{"formula": "TlBr (Pm-3m, CsCl type, adiabatic, 298 K)", "source": "experimental", "pressure derivative of the bulk modulus": 7.2}
{"formula": "HfO2", "source": "experimental", "pressure derivative of the bulk modulus": 8}
{"formula": "CsCl (Pm-3m, CsCl type, isothermal modulus, 286 K)", "source": "experimental", "pressure derivative of the bulk modulus": 5.7}
{"formula": "HCl (solid)", "source": "experimental", "pressure derivative of the bulk modulus": 8.6}
{"formula": "NiBr2", "source": "experimental", "pressure derivative of the bulk modulus": 4.8}
{"formula": "SiO2 (P42/mnm, stishovite, isothermal)", "source": "experimental", "pressure derivative of the bulk modulus": 5.1}
{"formula": "Na (adiabatic modulus, isothermal pressure derivative, 298 K)", "source": "experimental", "pressure derivative of the bulk modulus": 3.6}
{"formula": "Al (298 K)", "source": "experimental", "pressure derivative of the bulk modulus": 4.4}
{"formula": "Ag", "source": "experimental", "pressure derivative of the bulk modulus": 5.2}
{"formula": "InN (Fm-3m, rocksalt)", "source": "experimental", "pressure derivative of the bulk modulus": 5}
{"formula": "N (solid)", "source": "experimental", "pressure derivative of the bulk modulus": 3.9}
{"formula": "Fe (Fm-3m, fcc, linear pressure fit)", "source": "experimental", "pressure derivative of the bulk modulus": 2.2}
{"formula": "RbI (Fm-3m, NaCl structure)", "source": "experimental", "pressure derivative of the bulk modulus": 5.6}
{"formula": "C (Fd-3m, diamond)", "source": "experimental", "pressure derivative of the bulk modulus": 3.6}
{"formula": "LiCl (isothermal)", "source": "experimental", "pressure derivative of the bulk modulus": 3.4}
{"formula": "Bi2S3", "source": "experimental", "pressure derivative of the bulk modulus": 6.4}
{"formula": "Si", "source": "experimental", "pressure derivative of the bulk modulus": 4.1}
{"formula": "Pt (Rydberg-Vinet fit, updated ruby pressure scale, 300 K)", "source": "experimental", "pressure derivative of the bulk modulus": 5.5}
{"formula": "Al2O3 (R-3c, α-Al2O3, isothermal modulus, Hill average, 298 K)", "source": "experimental", "pressure derivative of the bulk modulus": 4.3}
{"formula": "Co (ε, 298 K)", "source": "experimental", "pressure derivative of the bulk modulus": 4.3}
{"formula": "GeO2 (P42/mnm, rutile, adiabatic bulk modulus, Hill average, 293 K)", "source": "experimental", "pressure derivative of the bulk modulus": 6.2}
{"formula": "Mg0.24Fe0.72O (Fm-3m, halite)", "source": "experimental", "pressure derivative of the bulk modulus": 5.6}
{"formula": "NaCl (800 K)", "source": "experimental", "pressure derivative of the bulk modulus": 6.1}
{"formula": "CaF2 (Fm-3m, fluorite, adiabatic modulus)", "source": "experimental", "pressure derivative of the bulk modulus": 4.9}
{"formula": "SrTiO3 (Pm-3m, cubic perovskite, Birch-Murnaghan fit with B0 fixed at 174.2 GPa, 298 K)", "source": "experimental", "pressure derivative of the bulk modulus": 5.3}
{"formula": "CuFeO2 (powder, delafossite, 3rd-order Birch-Murnaghan fit)", "source": "experimental", "pressure derivative of the bulk modulus": 2.6}
{"formula": "Hf (α)", "source": "experimental", "pressure derivative of the bulk modulus": 4}
{"formula": "ZnFe2O4 (Fd-3m, powder, spinel, isothermal, 3rd-order Birch-Murnaghan fit, 298 K)", "source": "experimental", "pressure derivative of the bulk modulus": 4.6}
{"formula": "H2O (ice VII, extrapolated to zero pressure, 300 K)", "source": "experimental", "pressure derivative of the bulk modulus": 4.7}
{"formula": "Zr (isothermal)", "source": "experimental", "pressure derivative of the bulk modulus": 2}
{"formula": "YSe", "source": "experimental", "pressure derivative of the bulk modulus": 4}
{"formula": "Ta (Im-3m, bcc, Vinet fit with bulk modulus fixed at ultrasonic 194 GPa)", "source": "experimental", "pressure derivative of the bulk modulus": 3.5}